compound & method & Poisson's ratio \\
\hline
KCl0.205Br0.795 (Fm-3m, rock salt, Hill average from single-crystal constants, 298 K) & experiment & 0.283 \\
HfC (Fm-3m, NaCl type, sample density 11.94 g/cm3, not fully dense, 298 K) & experiment & 0.166 \\
SiO2 (amorphous, film, thermal oxide) & experiment & 0.17 \\
KCl (polycrystal, cubic, polycrystalline average calculated from single-crystal elastic data, 293 K) & experiment & 0.27 \\